NbReSi
Band gap: 0 eV

Re6S8Br2
Band gap: 1.7 eV

V3Re
Band gap: 0 eV

Re2B
Band gap: 0 eV